Experimental results

Ge (double acceptor, first level, substitutional, for Zn) was studied experimentally, and its defect level above the valence band equals 0.03 eV.

As measured, GaAs (acceptor, for Cu) is found to have a defect level above the valence band of 0.42 eV.

As measured, GaN (acceptor, approximate, MOCVD-grown, for Mg) is found to have a defect level above the valence band of 0.2 eV.

GaP (P on Ga site with one unknown atom Y among four nearest P neighbours, Zn-doped p-type, for P antisite complex PP3Y) was studied experimentally, and its defect level above the valence band equals 1.5 eV.